Measured properties

## C (graphite, approximate value, 300 K)
Experimental results
Seebeck coefficient: -4 μV/K

## SnS0.91Se0.09 (2.6e+19 carriers per cm³, p-type, about 2% Na-doped, 298 K)
Experimental results
Seebeck coefficient: 203 μV/K

## Al67.7Pd23.2Re9.1 (icosahedral quasicrystal, 298 K)
Experimental results
Seebeck coefficient: 55 μV/K

## Ni (99.98% pure, 473 K)
Experimental results
Seebeck coefficient: -25.6 μV/K

## BiCuSeO (polycrystal, 1e+18 carriers per cm³, undoped, p-type, 298 K)
Experimental results
Seebeck coefficient: 350 μV/K

## W5SiB2 (I4/mcm, polycrystal, T2 phase, approximate value, 300 K)
Experimental results
Seebeck coefficient: 0.85 μV/K